Experimental results

| compound | melting point [°C], lab-measured |
|---|---|
| BeB6 | 2300 |